compound & method & unit cell \\
\hline
Mo2C (hexagonal, L'3 type) & experiment & a = 3 Å, c = 4.73 Å \\
NiCl2(H2O)6 & experiment & b = 7.08 Å, c = 6.62 Å \\
K2WO4 (monoclinic) & experiment & a = 12.38 Å, b = 6.12 Å, c = 7.55 Å \\
PrMnTiO5 (HoMn2O5 type) & experiment & a = 7.59 Å, b = 8.72 Å, c = 5.83 Å \\
GdMo2Al4 (I4/mmm, YbMo2Al4 type) & experiment & a = 6.78 Å, c = 5.33 Å \\
PdTe1.06 (P63/mmc, NiAs type) & experiment & a = 4.14 Å, c = 5.65 Å \\
La0.7Ca0.25Sr0.05MnO3 (powder, orthorhombic perovskite, 298 K) & experiment & a = 5.48 Å, b = 7.75 Å, c = 5.49 Å \\
Mn (P4132, β, A13, phase stable 727-1100 C) & experiment & a = 6.32 Å \\
(NH4)4NaAl2(SO4)4Cl(OH)2 (I41/acd, adranosite) & experiment & a = 18.12 Å, c = 11.32 Å \\
La1.85Sr0.15CuO4 (tetragonal) & experiment & a = 3.78 Å \\
BeO (P63mc, bromellite) & experiment & a = 2.69 Å, c = 4.39 Å \\
K3Sb (hexagonal) & experiment & a = 6.04 Å, c = 10.72 Å \\
CuMg2 (orthorhombic) & experiment & a = 5.28 Å, b = 9.07 Å, c = 18.25 Å \\
NbN0.98 (hexagonal, below 1230 °C) & experiment & a = 2.97 Å, c = 5.54 Å \\
FeSn2 (I4/mcm, CuAl2 type) & experiment & a = 6.54 Å, c = 5.31 Å \\
ZnS (R3m, 9R, hexagonal axes) & experiment & a = 3.82 Å, c = 28.08 Å \\
Dy (α', oC4, phase stable below -187 C) & experiment & a = 3.6 Å, b = 6.18 Å, c = 5.68 Å \\
CuHoPbSe3 (orthorhombic) & experiment & b = 4.05 Å \\
Al72.5Ni13.5Co14 (decagonal quasicrystal, S1 superstructure, period along tenfold axis, rounded, along c) & experiment & c = 8 Å \\
Po (α) & experiment & a = 3.34 Å \\
SrWO4 (I41/a, scheelite) & experiment & a = 5.4 Å, c = 11.9 Å \\
CaCeAl2MgSi3O12(OH) (dissakisite-(Ce), natural mineral, mixed rare earths) & experiment & a = 8.9 Å, b = 5.68 Å, c = 10.11 Å \\
Na1.64K0.36Ca(CO3)2 (nyerereite) & experiment & a = 5.04 Å, b = 8.81 Å, c = 12.74 Å \\
HgSe & experiment & a = 6.08 Å \\
ZrMn2 (P63/mmc) & experiment & c = 8.27 Å \\
Y3Ba8Cu11O24 & experiment & a = 3.81 Å, b = 3.88 Å, c = 42.7 Å \\
Pt3Mg (Pm-3m, Cu3Au type) & experiment & a = 3.91 Å \\
Ga (α) & experiment & a = 4.52 Å, b = 7.66 Å \\
CaHBr (P4/nmm, PbFCl type) & experiment & a = 3.85 Å, c = 7.86 Å \\
Ba2GeS4 (orthorhombic) & experiment & a = 8.96 Å \\
NiSe (P63/mmc, sederholmite) & experiment & a = 3.62 Å \\
KMn10Si12O30(OH)12 (parsettensite) & experiment & a = 22.5 Å, c = 38 Å \\